[measured] TiC (298 to 1123 K): linear thermal expansion coefficient = 7.6 10⁻⁶/K
[measured] Si (polycrystal, polysilicon film): linear thermal expansion coefficient = 2.8 10⁻⁶/K
[measured] Ga0.516In0.484P (298 K): linear thermal expansion coefficient = 5.3 10⁻⁶/K
[measured] Ta (mean up to 100 C): linear thermal expansion coefficient = 6.7 10⁻⁶/K
[measured] CaCO3 (aragonite, along c, 293 to 673 K): linear thermal expansion coefficient = 35.2 10⁻⁶/K
[measured] Na3Zr2Si2PO12 (NaSICON, average over axes, 298 to 973 K): linear thermal expansion coefficient = 5.22 10⁻⁶/K
[measured] AlSb (300 K): linear thermal expansion coefficient = 4.2 10⁻⁶/K
[measured] Si3N4 (ceramic, HIP-sintered with Al2O3 and Y2O3 additives): linear thermal expansion coefficient = 3.1 10⁻⁶/K
[measured] Sn (white, 100 K): linear thermal expansion coefficient = 16.2 10⁻⁶/K
[measured] Y2O3 (approximate, one value for several rare-earth oxides, 933 to 1803 K): linear thermal expansion coefficient = 9.4 10⁻⁶/K
[measured] SrWO4 (I41/a, scheelite, along a): linear thermal expansion coefficient = 10.5 10⁻⁶/K
[measured] CaMg0.93Fe0.07SiO4 (monticellite, Pbnm setting, along b, 298 to 1068 K): linear thermal expansion coefficient = 9.9 10⁻⁶/K